Experimental results

Researchers measured Bi2Se3 (rhombohedral) and found that its band gap is 0.3 eV.
Researchers measured ZnO (P63mc, film, wurtzite, sol-gel film) and found that its band gap is 3.2 eV.
Researchers measured Ga0.5In0.5P and found that its band gap is 1.95 eV.
When Cs2AgBiCl6 (Fm-3m, powder, elpasolite (double perovskite), indirect) is measured, the band gap is 2.77 eV.
Researchers measured B (R-3m, beta-rhombohedral, thermal gap from intrinsic conduction, resistivity versus temperature) and found that its band gap is 1.35 eV.
Researchers measured InP (F-43m, zincblende, direct) and found that its band gap is 1.29 eV.
Researchers measured Cu2ZnSiSe4 (wurtz-kesterite, direct) and found that its band gap is 2.22 eV.
Researchers measured Si (indirect, includes 0.01 eV exciton energy, electroabsorption, 296 K) and found that its band gap is 1.12 eV.